Researchers measured C (P63/mmc, graphite, approximate value, along c, 298 K) and found that its resistivity is 6000 μΩ cm.